In the laboratory, LiZnAs (direct) shows a band gap of 1.5 eV.

In the laboratory, Cu4SnS4 shows a band gap of 0.92 eV.